In the laboratory, As2Se3 shows a monoclinic angle β of 90.47 °.

According to lab measurements, NaSr(BO3) (powder) has a monoclinic angle β of 100.59 °.

According to lab measurements, KMg3FeSi3O10F2 (trioctahedral mica, idealized formula) has a monoclinic angle β of 99.98 °.

According to lab measurements, H2O (ice V, high-pressure phase held at 1 atm, 98 K) has a monoclinic angle β of 109.2 °.

In the laboratory, Cd2P4O12 (Cu2P4O12 type cyclotetraphosphate) shows a monoclinic angle β of 119.33 °.

According to lab measurements, Ta6S (monoclinic) has a monoclinic angle β of 118.1 °.

According to lab measurements, MnOOH (manganite (γ)) has a monoclinic angle β of 90 °.

According to lab measurements, NaCaAlF6(H2O) (thomsenolite) has a monoclinic angle β of 96.43 °.